How wide is the band gap in ZrTe₅? It's around 0.07 eV.

Te is known to have a band gap of around 0.33 eV.